Values from experiment

| formula | effective paramagnetic moment [μB], measured |
|---|---|
| CeRhSn (Fe2P type, for Ce) | 2.56 |